Reported measurements

Task: give the experimental result for Au (most intense loss band, displaced and broadened by interband transitions).
Answer: bulk plasmon energy 24 eV

Task: give the experimental result for NaF (Fm-3m, NaCl structure).
Answer: bulk plasmon energy 21 eV

Q: What bulk plasmon energy has been measured for KI (Fm-3m, NaCl structure)?
A: 11 eV.

Q: What bulk plasmon energy has been measured for SiN0.49 (amorphous, film, hydrogenated a-SiNx:H, about 2.6e22 H per cm3)?
A: 20 eV.

Task: give the experimental result for ReO3 (screened plasmon, from peak in Im(1/epsilon) derived from reflectance).
Answer: bulk plasmon energy 2.3 eV

Task: give the experimental result for Pb.
Answer: bulk plasmon energy 13 eV

Task: give the experimental result for Ag (film, volume plasmon, shifted by d-band transitions).
Answer: bulk plasmon energy 3.8 eV

Task: give the experimental result for Si (crystalline).
Answer: bulk plasmon energy 17 eV

Task: give the experimental result for SiC (6H, peak in loss function derived from optical reflectance).
Answer: bulk plasmon energy 22 eV

Task: give the experimental result for VH0.5.
Answer: bulk plasmon energy 22 eV

Task: give the experimental result for Ge (amorphous, film, evaporated at room temperature).
Answer: bulk plasmon energy 16 eV

Task: give the experimental result for Si (amorphous, film, sputtered at room temperature).
Answer: bulk plasmon energy 16 eV

Q: What bulk plasmon energy has been measured for Cd?
A: 9.4 eV.

Task: give the experimental result for Li (energy where real permittivity is zero).
Answer: bulk plasmon energy 6.6 eV

Task: give the experimental result for BN (cBN).
Answer: bulk plasmon energy 30 eV

Task: give the experimental result for Sn (polycrystal, β, approximate peak position, 0.8 eV resolution).
Answer: bulk plasmon energy 14 eV